| compound | band gap [eV], experimental |
|---|---|
| WO3 (tetragonal, approximate, 1023 K) | 1.8 |
| RbBr (film, absorption shoulder assigned to onset of band-to-band transitions, optical absorption) | 7.7 |
| InAs (F-43m, zincblende, direct, 0 K) | 0.42 |
| CuGaTe2 (I-42d, chalcopyrite) | 1.24 |
| B (thermal gap from intrinsic conduction, needle crystals, resistance versus temperature, 500 to 1000 K) | 1.23 |
| Bi2S3 (n-type) | 1.3 |
| Rb2MnGe3S8 (orthorhombic) | 3.01 |
| Cs6Sn2Se4(PSe5)2 (triclinic) | 2.09 |